Cu₂MnSnSe₄ possesses an energy gap of approximately 0.88 eV.

La₃Ir₄Sn₁₃ has no energy gap: it is a metal.